Experimental results

Y(Co0.87Al0.13)2 | measured | saturation moment per atom 0.024 μB
Fe (Im-3m, bcc) | measured | saturation moment per atom 2.2 μB
CoFe2O4 | measured | saturation moment per atom 0.53 μB
Fe2MnAl (L21, spontaneous magnetisation at 4.2 or 5 K) | measured | saturation moment per atom 0.4 μB